Laboratory data

Q: What formation enthalpy has been measured for Zn3P2 (298 K)?
A: -159.1 kJ/mol.

Q: What formation enthalpy has been measured for Cr7C3 (298 K)?
A: -161.9 kJ/mol.

Task: give the experimental result for Co(NH3)5ClI2.
Answer: formation enthalpy -855.6 kJ/mol

Q: What formation enthalpy has been measured for Cu2S (298 K)?
A: -81.2 kJ/mol.

Q: What formation enthalpy has been measured for AlN (P63mc, wurtzite, 300 K)?
A: -318.4 kJ/mol.

Q: What formation enthalpy has been measured for PbO (Pca21, massicot, orthorhombic, 298 K)?
A: -217.8 kJ/mol.

Task: give the experimental result for PbBr2 (298 K).
Answer: formation enthalpy -276.4 kJ/mol

Q: What formation enthalpy has been measured for AlOOH (boehmite, 298 K)?
A: -990.9 kJ/mol.